Measured properties

By experiment, one obtains for LiNa5Mo9O30 (polarised along c, along b) a transverse speed of sound of 1796 m/s.
By experiment, one obtains for PbTe (Fm-3m, NaCl type) a transverse speed of sound of 1600 m/s.
Measurements on Pb (polycrystal, fcc) yield a transverse speed of sound of 871 m/s.
Measurements on LiNbO3 (pure shear mode, along Cartesian y axis, 298 K) yield a transverse speed of sound of 3905 m/s.